NaCl (from specific heat at T near half the Debye temperature, calorimetric) | measured | Debye temperature 280 K
La0.1Co4Sb12 (skutterudite, nominal composition, measured void occupancy 4.9%, calorimetric) | measured | Debye temperature 280 K
KCl (for T near half the Debye temperature, calorimetric) | measured | Debye temperature 230 K
CO (Pa-3, α, low-temperature limit, calorimetric) | measured | Debye temperature 103 K